Experimental results

| compound | superconducting temperature [K], measured |
|---|---|
| LaCo1.7Fe0.3B2 | 5.8 |
| Zr | 0.73 |
| ErRh4B4 (upper transition, reentrant at 0.9 K) | 8.5 |
| V3Ga (Pm-3n, A15, quenched from 1250 C, order parameter 0.95) | 13.8 |